Experimental results

Na2Sr2Al2(PO4)F9 (bøggildite, monoclinic) by measurement -> monoclinic angle β 108 °
LaP2 (high-temperature LaAs2 type) by measurement -> monoclinic angle β 90 °
Ag2In2GeS6 (monoclinic) by measurement -> monoclinic angle β 110 °
Cu2O(SeO3) (form II) by measurement -> monoclinic angle β 92 °
CoSeO3(H2O)2 (powder, cobaltomenite, P21/n setting) by measurement -> monoclinic angle β 80 °
Ca(UO2)2(SiO3OH)2(H2O)5 (uranophane (alpha)) by measurement -> monoclinic angle β 97 °
Cu4NiSi2S7 (monoclinic) by measurement -> monoclinic angle β 99 °
CeVO4 (monazite, high-pressure form) by measurement -> monoclinic angle β 105 °
ErBO3 (π, pseudowollastonite type, 298 K) by measurement -> monoclinic angle β 113 °
Mo2P4O15 by measurement -> monoclinic angle β 107 °
Ca2UO5 (monoclinic) by measurement -> monoclinic angle β 109 °
Ca3SiO5 (alite M3) by measurement -> monoclinic angle β 94 °
PbTi3O7 (monoclinic) by measurement -> monoclinic angle β 98 °
Fe3Se4 (monoclinic, I2/m setting, 81 K) by measurement -> monoclinic angle β 92 °
Rh2Ga9 (Rh2Ga9 type) by measurement -> monoclinic angle β 93 °
Sr3UO6 by measurement -> monoclinic angle β 90 °
FeAsSe (arsenopyrite type, 298 K) by measurement -> monoclinic angle β 113 °
Tl4O3 (monoclinic) by measurement -> monoclinic angle β 109 °
CaAl2Si2O8 (anorthite, triclinic) by measurement -> monoclinic angle β 116 °
Li3HfS3 by measurement -> monoclinic angle β 100 °
Zr(HPO4)2(H2O)2 (γ-ZrP) by measurement -> monoclinic angle β 94 °
Na6Cd7S10 (monoclinic) by measurement -> monoclinic angle β 108 °
Tl2Cu(CO3)2 by measurement -> monoclinic angle β 112 °
Al(OH)3 (bayerite, α) by measurement -> monoclinic angle β 90 °